Measured properties

## SO3 (β)
Experimental results
melting point: 32.6 °C

## ClF4SbF6 (congruent)
Experimental results
melting point: 120 °C

## KMgCl3
Experimental results
melting point: 488 °C

## Co2SiO4
Experimental results
melting point: 1420 °C

## MnB2 (hexagonal)
Experimental results
melting point: 1988 °C

## BaO (cubic)
Experimental results
melting point: 1972 °C

## KSm2Cl5 (incongruent)
Experimental results
melting point: 620 °C

## GaPu (incongruent)
Experimental results
melting point: 970 °C

## Y2Ge2O7
Experimental results
melting point: 1800 °C

## Sr0.5Bi1.5O2.75 (rhombohedral Sillen phase, maximum in the melting curve of the solid solution)
Experimental results
melting point: 960 °C

## Ni3Si (incongruent)
Experimental results
melting point: 1170 °C

## MgTiO3 (rhombohedral)
Experimental results
melting point: 1610 °C

## Fe2P (hexagonal)
Experimental results
melting point: 1365 °C

## CeS (Fm-3m, NaCl type)
Experimental results
melting point: 2450 °C

## PdSe2
Experimental results
melting point: 1000 °C

## H2S
Experimental results
melting point: -84 °C

## GeCl4
Experimental results
melting point: -49.5 °C

## K3Cr2Cl9
Experimental results
melting point: 813 °C

## BaSO4 (high-temperature polymorph, approximate; barite inverts to another polymorph at 1149 C before melting)
Experimental results
melting point: 1580 °C

## CrBr3 (hexagonal)
Experimental results
melting point: 812 °C

## Na2SeO4
Experimental results
melting point: 730 °C

## CaAl2O4 (incongruent)
Experimental results
melting point: 1608 °C

## CuSbS2 (synthetic compound)
Experimental results
melting point: 542 °C

## VS
Experimental results
melting point: 1900 °C

## Na2SiO3 (orthorhombic)
Experimental results
melting point: 1086 °C

## Pt0.442Rh0.558
Experimental results
melting point: 1953 °C

## Cu2SiTe3 (incongruent)
Experimental results
melting point: 578 °C

## RbMgF3
Experimental results
melting point: 912 °C

## Cr2O3 (rhombohedral)
Experimental results
melting point: 2330 °C

## V2O5 (orthorhombic, approximate)
Experimental results
melting point: 670 °C

## Pt2Ge (congruent)
Experimental results
melting point: 800 °C

## Cr2O3 (R-3c, trigonal)
Experimental results
melting point: 2275 °C